Reported measurements

## PbMo6S8
Experimental results
superconducting temperature: 15 K

## SiZr3 (Ti3P type)
Experimental results
superconducting temperature: 0.5 K